[measured] FeB (powder, relative to alpha-Fe; FeB component in ball-milled Fe-Pt-B powder, for Fe, 298 K): isomer shift = 0.26 mm/s
[measured] Y3Fe5O12 (Ia-3d, garnet, d site, relative to stainless steel, for Fe): isomer shift = 0.4 mm/s
[measured] Ca2.4Ce0.6Zr2Fe2.93O12 (I41/acd, tetragonal garnet, relative to alpha-Fe, tetrahedral T1 site, for Fe): isomer shift = 0.18 mm/s
[measured] Fe0.66Ti0.34 (relative to Fe at room temperature, for Fe, 298 K): isomer shift = -0.286 mm/s
[measured] SnSe (relative to SnO2, for Sn, 295 K): isomer shift = 3.31 mm/s
[measured] Ag (dilute Au impurity in host (197Pt-doped), relative to Au metal, for Au, 4.2 K): isomer shift = 2.1 mm/s
[measured] LaFe12B6 (18h site, relative to α-Fe, read from figure, for Fe, 298 K): isomer shift = 0.012 mm/s
[measured] Mg0.676Fe0.521Al1.773Ti0.018O4 (Fd-3m, spinel, vs room-temperature alpha-iron; Fe3+, smaller-area doublet, for Fe, 150 K): isomer shift = 0.36 mm/s
[measured] FeS2 (Pa-3, pyrite, relative to α-Fe, natural mineral, for Fe): isomer shift = 0.314 mm/s
[measured] Fe3S4 (greigite, relative to metallic Fe, sextet 1 of 2, for Fe, 298 K): isomer shift = 0.17 mm/s
[measured] Fe0.75Mg0.25O (Fm-3m, NaCl structure, relative to stainless steel, for Fe, 300 K): isomer shift = 1.15 mm/s
[measured] Pt (dilute 57Co(57Fe) impurity in host, relative to sodium nitroprusside, for Fe, 298 K): isomer shift = 0.607 mm/s
[measured] KFe(SO4)2 (powder, yavapaiite, relative to alpha-Fe; natural mineral, for Fe, 290 K): isomer shift = 0.48 mm/s
[measured] Gd2(SO4)3 (relative to 155Eu in Pd source, 86.5 keV transition, for Gd, 4.2 K): isomer shift = 0.66 mm/s
[measured] FeAsS (arsenopyrite, centre shift vs Fe, octahedral Fe2+, for Fe, 298 K): isomer shift = 0.26 mm/s
[measured] FeTiO3 (ilmenite, Fe2+, relative to metallic Fe, for Fe, 298 K): isomer shift = 1.1 mm/s